Experimental results

composition	defect level below the conduction band (measured) [meV]
Ge (donor, neutral, ground state, for As)	14.04
InSb (shallow donor, for Te)	0.6
Si (donor ionization energy, for P)	44
Ge (substitutional donor, for P, 10 K)	12.89
Si (donor, substitutional, ground state 1s(A1), for Bi)	71
SiC (P63mc, 4H, donor, hexagonal site, Nd = 1.9e17 cm-3, for N)	41
GaN (donor, for O)	33.21
Pb0.87Ge0.13Te (approximate, about 5 at.% Cr, n-type, for Cr)	14